Measured properties

According to lab measurements, CaFeSi2O6 (at 589 nm, hedenbergite, natural mineral, gamma minus alpha) has a birefringence of 0.025.